compound & method & linear thermal expansion coefficient [10⁻⁶/K] \\
\hline
Si (Fd-3m, diamond, 300 to 800 K) & experiment & 3.3 \\
ZrO2 (293 K) & experiment & 8.8 \\
ZrC (ceramic, mean up to the stated temperature) & experiment & 6.6 \\
CaO (573 to 973 K) & experiment & 14.5 \\
Mo3Al & experiment & 7.7 \\
Ag2Se (P212121, α, orthorhombic, 298 K) & experiment & 35.4 \\
Dy2O3 (cubic, 298 K) & experiment & 8 \\
Cu (polycrystal, rolled, 99.9% Cu, 293 to 773 K) & experiment & 18.6 \\
Cr (electrolytic Cr, annealed at 1000 C, 1273 K) & experiment & 14.74 \\
Rh (cold worked) & experiment & 8.28 \\
As2Se3 (amorphous) & experiment & 19 \\
SiC (rhombohedral) & experiment & 4.7 \\
FeS2 (Pa-3, pyrite, 313 K) & experiment & 9.13 \\
Ir (Fm-3m, fcc, 293 to 373 K) & experiment & 6.8 \\
Al2O3 (ceramic, 99.5% Al2O3 ceramic, 298 to 1073 K) & experiment & 7.6 \\
ZrMn(MoO4)3 (Pnma, orthorhombic, mean linear, 363 to 873 K) & experiment & -2.8 \\